composition, source, diffusion prefactor D0 [cm²/s]
"Si (neutral vacancy component, for As)", measured, 0.38
"Ni (Fm-3m, fcc, for C)", measured, 0.05
"Tl (P63/mmc, α, for Tl, along c, 420 to 500 K)", measured, 0.4
"Zr0.9564Sn0.0436 (for Zr, 1273 to 1523 K)", measured, 0.2
"PbSe (1e+18 carriers per cm³, for Gd)", measured, 7.4e-06
"Y2O3 (polycrystal, for O, 1273 to 1773 K)", measured, 7.2
"Ag0.953In0.047 (for In, 773 to 1173 K)", measured, 0.45
Au (for Au), measured, 0.1
"Si (for S, 1323 to 1643 K)", measured, 0.92
"Ti (polycrystal, beta, high-energy term of two-exponential fit, for Mo, 1173 to 1873 K)", measured, 20
"SiO2 (amorphous, vitreous silica, for He, 573 to 1307 K)", measured, 0.00074
"ZnO (in oxygen, for Zn, 1073 to 1673 K)", measured, 1.3
"ErPO4 (I41/amd, zircon structure, 3He, synthetic, for He)", measured, 3640
"Si (for Sb, along [111], 1368 to 1653 K)", measured, 5.6
"Pb (Fm-3m, fcc, for Pb, 447 to 595 K)", measured, 0.28
"U (Im-3m, γ, for Co, 1053 to 1353 K)", measured, 0.00035
"Ni0.5101Ga0.4899 (polycrystal, for Ga, 1083 to 1384 K)", measured, 0.011
"KAl3Si3O10(OH)2 (muscovite, 4He, natural sample, for He)", measured, 0.00012
"Pd (mean of literature data, for H)", measured, 0.0029
"Fe (Fm-3m, γ (fcc), for C, 1173 to 1323 K)", measured, 0.15
"MgO (Fm-3m, periclase, for O, 1573 to 2023 K)", measured, 2.5e-06
"SiO2 (amorphous, fused silica, Ilmenau silica glass, homogeneous region, under gamma irradiation, for Na, 1073 to 1373 K)", measured, 0.0082
KCl (for Au), measured, 11
"Fe (Im-3m, bcc, for N)", measured, 0.0014